Reported measurements

composition	activation energy of diffusion (measured) [kJ/mol]
V (for Fe, 1473 to 1823 K)	319
Cu (for Pt, 1023 to 1348 K)	233.2
Ni (first term of two-exponential fit, for Ni, 815 to 1670 K)	278
Fe (for Au, 1073 to 1173 K)	261.3
SiO2 (quartz, approximate value, for Li, along c)	75
V (polycrystal, for Ti, 1373 to 1623 K)	285
In0.07Pb0.93 (polycrystal, for Ag, 403 to 523 K)	54.8
Au (for Ag)	159